Experimental results

| formula | band gap [eV], lab-measured |
|---|---|
| V4O7 (insulating phase, below metal-insulator transition) | 0.15 |
| Mg2Sn (Fm-3m, antifluorite, at 0 K, 0 K) | 0.35 |
| As2Se3 (direct, 300 K) | 1.85 |
| SiC (24R, indirect, exciton energy gap (exciton binding energy not added), low temperature, optical absorption and luminescence) | 2.73 |